In the laboratory, ZnIn2S4 (polytype V) shows a unit cell of c = 61.7 Å.
According to lab measurements, Ba (Im-3m, bcc, 293 K) has a unit cell of a = 5.014 Å.
In the laboratory, Pu2Ni17 (P63/mmc, Th2Ni17 type) shows a unit cell of a = 8.29 Å, c = 8.01 Å.
In the laboratory, CuAlTe2 (I-42d, chalcopyrite) shows a unit cell of a = 5.964 Å, c = 11.78 Å.
In the laboratory, Bi2PdO4 (P4/ncc, tetragonal, Bi2CuO4 type) shows a unit cell of c = 5.889 Å.
In the laboratory, BiTeCl shows a unit cell of a = 4.241 Å.
According to lab measurements, MnTiO3 (perovskite (GdFeO3 type), MnTiO3 III, extrapolated to ambient pressure, 298 K) has a unit cell of a = 5.145 Å, b = 5.328 Å, c = 7.46 Å.
According to lab measurements, Ag2Hg3 (Im-3m, moschellandsbergite (γ-phase silver amalgam), cubic) has a unit cell of a = 10.1 Å.
In the laboratory, YBa2Cu2.88Al0.12O7 (nominal O7, oxygen content not determined) shows a unit cell of a = 3.855 Å, b = 3.859 Å, c = 11.684 Å.
In the laboratory, MgCu2 (Fd-3m, MgCu2 type (C15)) shows a unit cell of a = 7.01 Å.
According to lab measurements, NaClO3 (cubic G3, 298 K) has a unit cell of a = 6.576 Å.
According to lab measurements, YbPo (Fm-3m, NaCl type, 298 K) has a unit cell of a = 6.542 Å.
In the laboratory, Ba(Fe0.5U0.5)O3 ((NH4)3FeF6 type) shows a unit cell of a = 8.312 Å.
According to lab measurements, Y2(SO4)3 (orthorhombic) has a unit cell of a = 12.48 Å, b = 9.04 Å.
In the laboratory, Sb2O4 (powder, orthorhombic) shows a unit cell of a = 5.44 Å, b = 4.815 Å, c = 11.775 Å.
In the laboratory, Ba7.99Ga15.80Cu0.033Sn30.16 (I-43m, 3.5e+19 carriers per cm³, type-VIII clathrate, n-type, 300 K) shows a unit cell of a = 11.586 Å.